Ga4Pb4GeS12 and CuGa3S5 have band gaps of 2.35 and 2.4 eV, respectively.